[lab-measured] SiC (P63mc, film, 4H, Z1/2 centre, n-type epilayer, for C vacancy): defect level below the conduction band = 0.65 eV
[lab-measured] C (diamond, donor, substitutional, for N): defect level below the conduction band = 1.7 eV
[lab-measured] ZnSe (donor, for F): defect level below the conduction band = 0.029 eV
[lab-measured] InP (acceptor, Fe3+/Fe2+, for Fe): defect level below the conduction band = 0.63 eV